Measured properties

composition, source, reflectance [%]
"NiAs2 (Pbca, at 400 nm, pararammelsbergite, R1 of anisotropic section)", experimental, 59.1
"CuS (covellite, in air, in the basal plane)", experimental, 7.2
"Pb4FeSb6S14 (jamesonite, white light, natural mineral, mean value)", experimental, 38
"NiAs2 (Pbca, at 640 nm, pararammelsbergite, R2 of anisotropic section)", experimental, 60.3
"NiAsS (at 400 nm, gersdorffite, natural mineral, polished section)", experimental, 47.4
"CsI (at 50000 nm, polished surface)", experimental, 7
"Ag2Se (P212121, at 400 nm, naumannite, R2, maximum for anisotropic section)", experimental, 40.7
"Al (at 6000 nm, polished surface, 599 K)", experimental, 96.4
"Ag3AuTe2 (at 640 nm, petzite)", experimental, 33.3
"Cr (film, at 1500 nm, electroplated, 9° incidence, hemispherical collection, 298 K)", experimental, 68.1
"Cu2O (cuprite, visible light)", experimental, 26
"PtSn (P63/mmc, at 700 nm, niggliite, R1, lower of two polarisations, natural mineral)", experimental, 36.3
"Rh (film, at 500 nm, evaporated)", experimental, 77.4
"NiSe (at 400 nm, mäkinenite, R2, polished section)", experimental, 25
"CuSe (at 589 nm, klockmannite, in the basal plane)", experimental, 9.8
"PbFe4O7 (P312, at 546 nm, plumboferrite, higher of two polarisations)", experimental, 25.3
"Au (at 10600 nm, 298 K)", experimental, 98
"NiS (at 370 nm, millerite, unpolarised, mean over natural ore grains)", experimental, 20.6
"Ag (film, at 10000 nm, freshly evaporated mirror coating, normal incidence)", experimental, 99.5
"CoAsS (cobaltite, visible light)", experimental, 53
"AgBiS2 (at 580 nm, matildite, R1, lower reflectance in polished section)", experimental, 42.2
Co (at 450 nm), experimental, 61
"CuAl2 (I4/mcm, at 640 nm, khatyrkite, R1 of polarised pair R1-R2, natural crystal with minor Zn)", experimental, 70.7
Fe (at 1240 nm), experimental, 67.8